PdSnF6 (R-3, LiSbF6 type) by measurement -> unit cell c = 14.64 Å
Np (β (tetragonal), high-temperature phase, stable above 313 C) by measurement -> unit cell a = 4.9 Å, c = 3.39 Å
CaAlF5 (β, CaFeF5 type) by measurement -> unit cell b = 9.81 Å, c = 7.31 Å
(NH4)2(SO4)0.92(HAsO4)0.08Te(OH)6 by measurement -> unit cell a = 11.38 Å, b = 6.62 Å, c = 13.71 Å
Pb10(PO4)6O (apatite, superstructure with doubled c axis) by measurement -> unit cell a = 9.84 Å
Th2Co17 (Th2Fe17 type, monoclinic) by measurement -> unit cell a = 9.62 Å, b = 8.46 Å, c = 6.32 Å
CoCsPO4 (tridymite-like, monoclinic) by measurement -> unit cell a = 18.44 Å, b = 5.48 Å, c = 9.29 Å
La3Co (orthorhombic) by measurement -> unit cell a = 7.29 Å, b = 10.11 Å, c = 6.59 Å
Ho2Rh3Ge5 (Lu2Co3Si5 type) by measurement -> unit cell a = 9.93 Å, b = 11.98 Å, c = 5.81 Å
CaCuO2 (tetragonal) by measurement -> unit cell a = 3.85 Å, c = 3.16 Å
Mg2La7Si6O23(OH)3 (R3c) by measurement -> unit cell a = 10.77 Å, c = 38.4 Å
MoTe2 (monoclinic high-temperature form, water quenched, slightly Te-deficient, MoTe2-x with x 0.01 to 0.1) by measurement -> unit cell a = 6.33 Å, b = 3.47 Å, c = 13.86 Å